Laboratory data

By experiment, one obtains for Ag2CuPbBi6S13 (C2/m, mummeite, 50 g load) a Vickers hardness of 203 kgf/mm². By experiment, one obtains for Zn (hcp) a Vickers hardness of 30 kgf/mm². By experiment, one obtains for BaTiO3 a Vickers hardness of 580 kgf/mm². By experiment, one obtains for Os a Vickers hardness of 560 kgf/mm². By experiment, one obtains for Sn (polycrystal, 99.8% Sn, cast) a Vickers hardness of 7.2 kgf/mm². Measurements on AgFeS2 (lenaite, tetragonal) yield a Vickers hardness of 310 kgf/mm². By experiment, one obtains for Be2C a Vickers hardness of 2690 kgf/mm². By experiment, one obtains for WC a Vickers hardness of 1600 kgf/mm². By experiment, one obtains for Rh0.65Cu0.35 (microhardness HV0.02, Rh removed from surface) a Vickers hardness of 554 kgf/mm². By experiment, one obtains for CaCO3 (R-3c, calcite, approximate, rounded value) a Vickers hardness of 100 kgf/mm². By experiment, one obtains for Al (film, electrodeposited coating, typical value) a Vickers hardness of 50 kgf/mm². By experiment, one obtains for Pt0.826Rh0.174 (annealed, 10 wt% Rh) a Vickers hardness of 75 kgf/mm². Measurements on Rh0.408Pd0.592 (HV 5) yield a Vickers hardness of 229 kgf/mm². Measurements on Na2Ta4O11 (R-3c, natrotantite, 40 g load) yield a Vickers hardness of 1270 kgf/mm². By experiment, one obtains for TiB2 a Vickers hardness of 3370 kgf/mm². Measurements on CrN (film, HV 0.05, typical commercial PVD coating) yield a Vickers hardness of 1800 kgf/mm².